Researchers measured Lu (in the basal plane, 600 K) and found that its linear thermal expansion coefficient is 9 10⁻⁶/K.

When Os (P63/mmc, hcp) is measured, the linear thermal expansion coefficient is 4.57 10⁻⁶/K.

Researchers measured Cu (170 to 273 K) and found that its linear thermal expansion coefficient is 15.35 10⁻⁶/K.

Researchers measured Al2O3 (ceramic, hot pressed) and found that its linear thermal expansion coefficient is 7.1 10⁻⁶/K.

When BaAl2Si2O8 (P6/mmm, hexacelsian, approximate) is measured, the linear thermal expansion coefficient is 8 10⁻⁶/K.

Researchers measured UO2 (sample density 9.9 g/cm3, 673 to 1073 K) and found that its linear thermal expansion coefficient is 11 10⁻⁶/K.

When ZnSe (polycrystal, chemical vapour deposited) is measured, the linear thermal expansion coefficient is 8.53 10⁻⁶/K.

When Ti (polycrystal, hcp, 200 K) is measured, the linear thermal expansion coefficient is 7.75 10⁻⁶/K.

Researchers measured CoFe2O4 (spinel, 298 to 1073 K) and found that its linear thermal expansion coefficient is 11.8 10⁻⁶/K.

Researchers measured Gd (close packed hexagonal, 298 to 773 K) and found that its linear thermal expansion coefficient is 6.74 10⁻⁶/K.

Researchers measured C (P63/mmc, graphite, in the basal plane, 291 K) and found that its linear thermal expansion coefficient is -1.2 10⁻⁶/K.

When Al (293 to 773 K) is measured, the linear thermal expansion coefficient is 27.4 10⁻⁶/K.

When CaAl2Si2O8 (anorthite, along perpendicular to (010)) is measured, the linear thermal expansion coefficient is 1.6 10⁻⁶/K.

When Ti3SiC2 (312 MAX phase, along a) is measured, the linear thermal expansion coefficient is 8.9 10⁻⁶/K.

Researchers measured Gd (298 to 1223 K) and found that its linear thermal expansion coefficient is 8.6 10⁻⁶/K.

Researchers measured Nd2Zr2O7 (mean value) and found that its linear thermal expansion coefficient is 10.1 10⁻⁶/K.